Researchers measured GaP (computed from single-crystal stiffnesses, along [100]) and found that its Young's modulus is 103.4 GPa.